Values from experiment

In the laboratory, Y1.03Gd1.29Yb0.68Al0.7Fe4.3O12 (Ia-3d, film, garnet, LPE epitaxial film on {111} Gd3Ga5O12) shows a saturation magnetisation of 0.0175 T. According to lab measurements, Ni (extrapolated to 0 K, 0 K) has a saturation magnetisation of 0.635 T. According to lab measurements, Mn4N (film, epitaxial (100) film on MgO(001), c/a 0.99) has a saturation magnetisation of 0.138 T. According to lab measurements, Rb2CrCl4 has a saturation magnetisation of 0.227 T. In the laboratory, Fe2.4Ti0.6O4 (titanomagnetite, 298 K) shows a saturation magnetisation of 0.157 T. In the laboratory, Fe0.78Al0.22 (bcc, 12 wt% Al) shows a saturation magnetisation of 1.45 T. According to lab measurements, Fe0.853Si0.147 (8 wt% Si) has a saturation magnetisation of 1.7 T. According to lab measurements, Ni (fcc, 288 K) has a saturation magnetisation of 0.6084 T. According to lab measurements, Y3Fe5O12 (garnet, nominal value) has a saturation magnetisation of 0.175 T. In the laboratory, Mn4N (film, MBE film on SrTiO3(001), c/a < 1, 298 K) shows a saturation magnetisation of 0.101 T. In the laboratory, Ni0.22Cu0.2Zn0.58Fe2O4 (ceramic, spinel, 1.0 wt% Bi2O3 added, sintered at 900 C, not fully dense) shows a saturation magnetisation of 0.27688 T. According to lab measurements, Y3Fe4.99Co0.01O12 (garnet, 293 K) has a saturation magnetisation of 0.175 T.